CdTe (limit T to 0 K, from thermal data) was studied experimentally, and its Grüneisen parameter equals -0.85.

NaCl (Fm-3m, rock salt, 300 K) was studied experimentally, and its Grüneisen parameter equals 1.546.

Nb (Im-3m, bcc) was studied experimentally, and its Grüneisen parameter equals 1.59.

As measured, KBr (polycrystal, lattice part, low-temperature limit) is found to have a Grüneisen parameter of 0.3.

Ni was studied experimentally, and its Grüneisen parameter equals 2.

As measured, Co (close-packed) is found to have a Grüneisen parameter of 2.

As measured, Pd (from cV/beta extrapolated to 0 K) is found to have a Grüneisen parameter of 2.44.

As measured, TlBr (298 K) is found to have a Grüneisen parameter of 2.19.